LaTiO3 has a band gap of 0.2 eV.

Another example is Eu2O3, with a band gap of 4.3 eV.

Take the band gap of Bi2InTaO7 to be approximately 2.81 eV.

The valence and conduction bands of Bi2ZnOB2O6 are separated by about 3.03 eV.